Measured properties

composition & method & unit cell \\
\hline
AcF3 (P-3c1, LaF3 type) & experiment & a = 7.41 Å, c = 7.55 Å \\
Nd0.85K0.15MnO3 (film, 298 K) & experiment & a = 5.49 Å, b = 5.44 Å, c = 7.69 Å \\
LaCe(CO3)3(H2O)8 (lanthanite) & experiment & a = 9.5 Å, b = 16.94 Å, c = 8.94 Å \\
CdS & experiment & a = 4.14 Å, c = 6.71 Å \\
Pb5Bi2S8 (orthorhombic) & experiment & a = 13.56 Å, b = 28.05 Å, c = 4.14 Å \\
(NH4)2CuBr3 (K2CuCl3 type) & experiment & a = 13.1 Å, b = 14 Å, c = 4.4 Å \\
UOS (P4/nmm) & experiment & c = 6.68 Å \\
TiZn2 (P63/mmc, MgZn2 type (C14)) & experiment & a = 5.06 Å, c = 8.21 Å \\
Be (α, hP2, 298 K) & experiment & a = 2.29 Å, c = 3.58 Å \\
CsEu(NH2)3 (distorted perovskite) & experiment & a = 7.2 Å, b = 12.51 Å, c = 6.98 Å \\
Ni10P3Sn (T1, Ni10P3Sn type) & experiment & a = 7.68 Å \\
DyMo2Al4 (I4/mmm, YbMo2Al4 type) & experiment & a = 6.74 Å, c = 5.32 Å \\
Yb3InS6 (Sm3InS6 type) & experiment & a = 16.75 Å, b = 13.7 Å, c = 3.87 Å \\
Co3S4 (Fd-3m, linnaeite) & experiment & a = 9.4 Å \\
Al23CuFe4 (Al6Mn type, α(FeCu)) & experiment & a = 6.43 Å, b = 7.46 Å, c = 8.78 Å \\
La0.67Ba1.34Cu3O7 (La-123 structure) & experiment & a = 3.91 Å, c = 11.72 Å \\
HoAlO3 (powder, distorted perovskite) & experiment & a = 5.18 Å, b = 5.32 Å, c = 7.37 Å \\
Mg2Ge (Fm-3m, anti-fluorite, 298 K) & experiment & a = 6.39 Å \\
Ho10W2O21 (pseudotetragonal) & experiment & a = 5.29 Å, c = 5.27 Å \\
AlO(OH) (diaspore (α)) & experiment & a = 4.4 Å, b = 9.42 Å, c = 2.84 Å \\
Cu(UO2)2(PO4)2(H2O)12 (I4/mmm, torbernite, water content 8-12 H2O) & experiment & a = 7.05 Å \\
Cs2NaLuCl6 (Fm-3m, elpasolite (cubic K2NaAlF6 type)) & experiment & a = 10.65 Å \\
ScAu2 (I4/mmm, MoSi2 type) & experiment & a = 3.51 Å, c = 8.72 Å \\
LiMn2O4 (Fd-3m, powder, spinel) & experiment & a = 8.24 Å \\